Experimental results

By experiment, one obtains for WCl6 a melting point of 284 °C.
Measurements on TiCu2 (incongruent, peritectic) yield a melting point of 878 °C.
Measurements on Sc (hexagonal close packed) yield a melting point of 1541 °C.
By experiment, one obtains for Ti3Sn a melting point of 1663 °C.
Measurements on Cu5Si yield a melting point of 825 °C.
Measurements on KClO4 (decomposition starts from 400 C) yield a melting point of 610 °C.
Measurements on NbB2 yield a melting point of 2980 °C.
Measurements on Nb0.56C0.44 (congruent) yield a melting point of 3613 °C.
Measurements on Pt0.899Ir0.101 (liquidus, 10 wt% Ir) yield a melting point of 1800 °C.
Measurements on ReGe2 (incongruent, peritectic decomposition) yield a melting point of 1132 °C.
Measurements on BaB2O4 (α, congruent) yield a melting point of 1105 °C.
Measurements on GeH4 (triple point) yield a melting point of -165.98 °C.
By experiment, one obtains for Sc2O3 (cubic) a melting point of 2489 °C.
Measurements on VSi2 yield a melting point of 1650 °C.
Measurements on Ge (fcc) yield a melting point of 936 °C.
Measurements on Bi2Se3 yield a melting point of 707 °C.
Measurements on HBO2 (II) yield a melting point of 200.9 °C.
Measurements on UN (Fm-3m, B1, above 2.5 atm pressure) yield a melting point of 2850 °C.
Measurements on TiO2 (P42/mnm, rutile, congruent) yield a melting point of 1870 °C.
Measurements on NaNO3 (powder) yield a melting point of 309 °C.
By experiment, one obtains for MgFe2O4 (Fd-3m, spinel, incongruent, in air) a melting point of 1713 °C.
By experiment, one obtains for Pt a melting point of 1752 °C.
By experiment, one obtains for Ir3Nb (Pm-3m, L12) a melting point of 2435 °C.
By experiment, one obtains for Rb2ReCl6 a melting point of 970 °C.